{"formula": "NaI (polycrystal, 298 K)", "source": "experimental", "Poisson's ratio": 0.27}
{"formula": "InAs (along [100])", "source": "experimental", "Poisson's ratio": 0.352}
{"formula": "W (773 K)", "source": "experimental", "Poisson's ratio": 0.28}
{"formula": "Cu", "source": "experimental", "Poisson's ratio": 0.376}
{"formula": "Cd (P63/mmc, hcp, approximate, 300 K)", "source": "experimental", "Poisson's ratio": 0.31}
{"formula": "RbI (Fm-3m, rock salt, Hill average of measured single-crystal constants, 300 K)", "source": "experimental", "Poisson's ratio": 0.298}
{"formula": "NaCl (isotropic, derived from measured elastic moduli, 750 K)", "source": "experimental", "Poisson's ratio": 0.27}
{"formula": "BeO", "source": "experimental", "Poisson's ratio": 0.23}
{"formula": "Hg2Cl2 (tetragonal, Hill average of single-crystal constants, 298 K)", "source": "experimental", "Poisson's ratio": 0.351}
{"formula": "Sn (white)", "source": "experimental", "Poisson's ratio": 0.33}
{"formula": "TiC (cubic)", "source": "experimental", "Poisson's ratio": 0.18}
{"formula": "TiC (fcc)", "source": "experimental", "Poisson's ratio": 0.19}